{"formula": "NbN", "source": "measured", "electron–phonon coupling constant": 0.9}
{"formula": "Re0.56Nb0.11Zr0.11Hf0.11Ti0.11 (hcp, McMillan)", "source": "measured", "electron–phonon coupling constant": 0.57}
{"formula": "Tl (point-contact (transport-like) lambda, free-electron model)", "source": "measured", "electron–phonon coupling constant": 0.78}
{"formula": "La84Ga16 (amorphous, from measured Tc and Debye temperature, mu*=0.1, McMillan)", "source": "measured", "electron–phonon coupling constant": 0.85}
{"formula": "Mo0.6Re0.4 (bcc, from Tc and Debye temperature, mu* = 0.13 assumed, McMillan)", "source": "measured", "electron–phonon coupling constant": 0.86}
{"formula": "Pb (crystalline)", "source": "measured", "electron–phonon coupling constant": 1.55}
{"formula": "Hf (P63/mmc, hcp, from Tc and Debye temperature with mu* = 0.17, McMillan)", "source": "measured", "electron–phonon coupling constant": 0.41}
{"formula": "Nb3Ge", "source": "measured", "electron–phonon coupling constant": 1.8}
{"formula": "La (α, McMillan)", "source": "measured", "electron–phonon coupling constant": 0.82}
{"formula": "La0.75Al0.25 (amorphous, mu* = 0.13, Debye temperature estimated, melt-spun, McMillan)", "source": "measured", "electron–phonon coupling constant": 0.77}
{"formula": "Sn (from measured Tc with mu* = 0.13, McMillan)", "source": "measured", "electron–phonon coupling constant": 0.6}
{"formula": "Ru (P63/mmc, hcp)", "source": "measured", "electron–phonon coupling constant": 0.47}
{"formula": "Pb0.7In0.3 (film, tunnelling, 1.17 K)", "source": "measured", "electron–phonon coupling constant": 1.57}
{"formula": "SN (polymeric (SN)x, from superconducting Tc and Debye temperature, McMillan)", "source": "measured", "electron–phonon coupling constant": 0.31}
{"formula": "BaPtSi3 (I4mm, BaNiSn3 type, assuming mu* = 0.13, McMillan)", "source": "measured", "electron–phonon coupling constant": 0.5}
{"formula": "Pb0.45Bi0.55 (amorphous, tunnelling)", "source": "measured", "electron–phonon coupling constant": 2.59}
{"formula": "Nb0.055Mo0.301Re0.187Ru0.383Rh0.074 (P63/mmc, hcp)", "source": "measured", "electron–phonon coupling constant": 0.62}
{"formula": "Ir (McMillan)", "source": "measured", "electron–phonon coupling constant": 0.34}
{"formula": "Zn (recommended thermodynamic lambda)", "source": "measured", "electron–phonon coupling constant": 0.37}
{"formula": "Mo0.6Re0.4 (bcc, from measured Tc with mu* = 0.13, McMillan)", "source": "measured", "electron–phonon coupling constant": 0.86}
{"formula": "Cd", "source": "measured", "electron–phonon coupling constant": 0.4}
{"formula": "Re (from Tc and Debye temperature, mu* = 0.13, McMillan)", "source": "measured", "electron–phonon coupling constant": 0.46}
{"formula": "Pb0.65Bi0.35 (tunnelling)", "source": "measured", "electron–phonon coupling constant": 2.13}
{"formula": "V (empirical, from tunnelling or Tc measurements)", "source": "measured", "electron–phonon coupling constant": 0.6}
{"formula": "Zr75Rh25 (amorphous, derived from measured Tc and Debye temperature, McMillan)", "source": "measured", "electron–phonon coupling constant": 0.71}
{"formula": "Nb3Ge (A-15, McMillan)", "source": "measured", "electron–phonon coupling constant": 1.8}
{"formula": "Ag0.63Al0.37", "source": "measured", "electron–phonon coupling constant": 0.295}
{"formula": "Zr (P63/mmc, hcp, from McMillan equation with mu* = 0.13, McMillan)", "source": "measured", "electron–phonon coupling constant": 0.41}
{"formula": "Nb0.203Mo0.282Ru0.336Rh0.076Pd0.103 (P63/mmc, hcp)", "source": "measured", "electron–phonon coupling constant": 0.66}
{"formula": "In0.50Tl0.50 (Fm-3m, fcc, tunnelling)", "source": "measured", "electron–phonon coupling constant": 0.835}
{"formula": "Ru (from Tc and Debye temperature with mu* = 0.13, McMillan)", "source": "measured", "electron–phonon coupling constant": 0.38}
{"formula": "Ta", "source": "measured", "electron–phonon coupling constant": 0.65}